Experimental results

composition & method & superconducting temperature [K] \\
\hline
NbC (face-centred cubic) & experiment & 10 \\
Nb15Mo32.5Ru32.5Rh10Pd10 (P63/mmc, hcp) & experiment & 6.2 \\
TlSr1.5La0.5CaCu2O7 (Tl-1212, onset) & experiment & 90 \\
Os & experiment & 0.67 \\
Al3Re24 (I-43m, A12) & experiment & 3.4 \\
DyBaSrCu3O7 (Pmmm, approximate maximum value) & experiment & 90 \\
HgBa2Ca2Cu3O8.4 & experiment & 135 \\
Pb3Sr (tetragonal L1_2) & experiment & 1.9 \\
YBa2Cu3O6.970 (ceramic) & experiment & 90 \\
W0.72Ir0.28 & experiment & 4.5 \\
NbRe3 (I-43m, α-Mn type (χ phase)) & experiment & 5.3 \\
La1.85Ca0.15CuO4 (onset, nominal oxygen content) & experiment & 18 \\
Pb (at zero pressure) & experiment & 7.2 \\
Nb3Sn (Pm-3n, A15) & experiment & 18 \\
Li2Pt3B & experiment & 2.6 \\
(Gd0.667Ce0.333)4(La0.334Ba0.333Sr0.333)4Cu6O18.8 & experiment & 38 \\